| composition | density [g/cm³], lab-measured |
|---|---|
| IrO2 (tetragonal, 298 K) | 11.7 |
| Al2SiO5 (kyanite, specific gravity of mineral) | 3.63 |
| Li3Sb (Fm-3m, β) | 3.29 |
| CaF2 | 3.19 |
| Cr2O3 (pigment) | 5.1 |
| Zn3P2 (P42/nmc, tetragonal, calculated from crystal structure) | 4.54 |
| SrCo0.5W0.5O3 (perovskite, from unit-cell volume) | 6.871 |
| Pr6Ga3.33Se14 (hexagonal Ce6Al3.33S14 type) | 6.36 |
| Ca3Fe2(SiO4)3 (andradite, typical average for mineral) | 3.86 |
| Pu (δ, 593 K) | 15.92 |
| TiO2 (Pbca, brookite) | 4.12 |
| Sr2CdGe2OS6 (tetragonal, X-ray density) | 3.76 |
| H2MoO4(H2O) (298 K) | 3.1 |
| Ba4OCl6 (P63mc, directly measured density) | 3.98 |
| Na2CO3(H2O)10 (Cc, natron) | 1.478 |
| KH2PO4 (tetragonal, 298 K) | 2.388 |